{"formula": "Dy (α′, at 0 K, calorimetric)", "source": "experimental", "Debye temperature [K]": 192}
{"formula": "SiC (adamantine)", "source": "experimental", "Debye temperature [K]": 1185}